Reported measurements

formula, source, thermal conductivity [W/(m K)]
Yb (373 K), measured, 34.3
As, measured, 36.8
"ThO2 (thorianite, 298 K)", measured, 10.9
Nb (273 K), measured, 52.5